Reported measurements

Bi0.67Cu3Ti4O12 (Im-3, powder, CaCu3Mn4O12 type, for Ti-O) | measured | bond length 1.96 Å
Fe75P25 (amorphous, mean distance from partial pair distribution, for Fe-Fe) | measured | bond length 2.61 Å
Ba3NiRuSbO9 (P63/mmc, powder, 6H-BaTiO3 type, for Ni-O) | measured | bond length 2.08 Å
SnO2 (rutile type, other two of the six M-X bonds, for Sn-O) | measured | bond length 2.047 Å
Sc6I11C2 (P-1, for C-C) | measured | bond length 1.39 Å
PuSi2 (I41/amd, ThSi2 type, for Si-Si) | measured | bond length 2.29 Å
MoO2 (for Mo-O) | measured | bond length 2 Å
NaNH4SeO4(H2O)2 (II, Na(II)-O10, for Na-O, 148 K) | measured | bond length 2.37 Å
C60 (fcc, bond in pentagons, for C-C) | measured | bond length 1.46 Å
Gd2O3 (Mn2O3 type, mean M-O distance, six-coordinate metal, for Gd-O) | measured | bond length 2.3 Å
BaTiO3 (tetragonal, for Ti-O) | measured | bond length 1.86 Å
Ca2MgSi2O7 (P-421m, åkermanite, four shorter of eight Ca-O bonds, for Ca-O) | measured | bond length 2.4 Å
S2NAlCl4 (first of two S-N distances, corrected for thermal motion, riding model, for S-N) | measured | bond length 1.494 Å
CsNd(PO3)4 (I-43d, β, average, 8-coordinate Nd, for Nd-O) | measured | bond length 2.46 Å
Pa (for Pa-Pa) | measured | bond length 3.212 Å
Al2SiO5 (P-1, kyanite, mean over six-coordinated Al4 site, for Al-O) | measured | bond length 1.896 Å